The band gap of ruthenium diselenide is 0.9 eV. Pb2Pd(SeO3)2Cl2 has a band gap of around 1.96 eV.